MnB2 is a metal, with no forbidden gap.

$E_g$(Zn4B6O13) = 5.8 eV.